Reported measurements

Task: give the experimental result for Nb0.66Ti0.34 (polycrystal, for Nb, 1773 to 2273 K).
Answer: activation energy of diffusion 301.4 kJ/mol

Q: What activation energy of diffusion has been measured for Mo0.29Pd0.71 (chemical interdiffusion, for Mo, 1273 to 1873 K)?
A: 177.9 kJ/mol.

Q: What activation energy of diffusion has been measured for Al2O3 (polycrystal, inferred from creep, for Al)?
A: 585 kJ/mol.

Q: What activation energy of diffusion has been measured for Fe (polycrystal, α, paramagnetic, for Fe, 1048 to 1087 K)?
A: 281.52 kJ/mol.

Q: What activation energy of diffusion has been measured for Fe (α, chemical diffusion, 0-4.21 at% Si, for Si, 1173 to 1673 K)?
A: 220 kJ/mol.

Q: What activation energy of diffusion has been measured for Ti0.9Fe0.1 (β, chemical interdiffusion, for Fe, 973 to 1573 K)?
A: 193 kJ/mol.

Q: What activation energy of diffusion has been measured for Sn (for Hg, along [110], 450 to 500 K)?
A: 112 kJ/mol.

Q: What activation energy of diffusion has been measured for Al0.9843Cu0.0157 (polycrystal, for Zn, 754 to 855 K)?
A: 120.9 kJ/mol.

Task: give the experimental result for Cr2O3 (for Fe, 1173 to 1373 K).
Answer: activation energy of diffusion 184.2 kJ/mol

Q: What activation energy of diffusion has been measured for Mg2SiO4 (forsterite, in H2/H2O vapour, for O, 1573 to 1873 K)?
A: 292.9 kJ/mol.

Q: What activation energy of diffusion has been measured for SiO2 (amorphous, vitreous, molecular diffusion, for D = D0 T exp(-Q/RT), for O2)?
A: 105 kJ/mol.

Q: What activation energy of diffusion has been measured for W (Im-3m, bcc, bulk self-diffusion, for W)?
A: 585 kJ/mol.

Q: What activation energy of diffusion has been measured for Ta (bcc, monovacancy term of two-exponential fit, for Ta)?
A: 392 kJ/mol.

Q: What activation energy of diffusion has been measured for Pu (δ (fcc), for Pu)?
A: 126.4 kJ/mol.

Q: What activation energy of diffusion has been measured for Al3Zr4 (interdiffusion, for Al, 1273 to 1573 K)?
A: 382.3 kJ/mol.

Q: What activation energy of diffusion has been measured for Pb (for Cu, 498 to 598 K)?
A: 33.6 kJ/mol.

Task: give the experimental result for Co2Ti (interdiffusion, 30-32 at% Ti, for Co-Ti, 1173 to 1413 K).
Answer: activation energy of diffusion 217.7 kJ/mol

Task: give the experimental result for Ni75.9Al24.1 (Pm-3m, L1_2, for Nb).
Answer: activation energy of diffusion 476 kJ/mol

Task: give the experimental result for KAlSi3O8 (sanidine, 4He, natural mineral, sample 2, 200 um grains, for He).
Answer: activation energy of diffusion 96 kJ/mol

Task: give the experimental result for Au (for Ni, 973 to 1323 K).
Answer: activation energy of diffusion 188 kJ/mol

Q: What activation energy of diffusion has been measured for Pd0.77Ag0.23 (film, 8.5 um sputtered membrane, before and after air treatment, for H, 573 to 673 K)?
A: 20 kJ/mol.

Q: What activation energy of diffusion has been measured for CuAl (film, η2, from interdiffusion in Cu-Al thin-film double layers, for Cu, 433 to 523 K)?
A: 106 kJ/mol.

Task: give the experimental result for Co65Cr9Ni26 (polycrystal, for Co, 1373 to 1623 K).
Answer: activation energy of diffusion 301.9 kJ/mol

Task: give the experimental result for Nb0.558Mo0.442 (for Nb, 1973 to 2373 K).
Answer: activation energy of diffusion 393.6 kJ/mol

Task: give the experimental result for Cd (for Au, along c, 448 to 583 K).
Answer: activation energy of diffusion 107 kJ/mol

Task: give the experimental result for W0.933Re0.067 (for C, 1773 to 2073 K).
Answer: activation energy of diffusion 151.1 kJ/mol

Q: What activation energy of diffusion has been measured for Pd (Fm-3m, fcc, self-diffusion, for Pd)?
A: 266 kJ/mol.

Q: What activation energy of diffusion has been measured for Fe (Fm-3m, γ (fcc), for Cr)?
A: 268 kJ/mol.

Q: What activation energy of diffusion has been measured for Al (dilute, for Fe)?
A: 183 kJ/mol.

Q: What activation energy of diffusion has been measured for V (low hydrogen concentration, for H, 148 to 573 K)?
A: 4.3 kJ/mol.

Q: What activation energy of diffusion has been measured for Zr0.84Mg0.16O1.84 (for O, 1323 to 1573 K)?
A: 62.8 kJ/mol.

Q: What activation energy of diffusion has been measured for Fe2B (from parabolic growth of FeB/Fe2B bilayer on pure Fe, for B, along c, 1023 to 1273 K)?
A: 156 kJ/mol.